formula	size of the valence band offset (lab-measured) [eV]
GaAs ((110) face, GaAs grown on AlAs at 580 C, with AlAs)	0.4
HfO2 (film, with InGaZnO4, InGaZnO4's edge is higher)	0.47
GaN (wurtzite, with AlN)	0.7
Si (with SiO2, Si's edge is higher)	4.3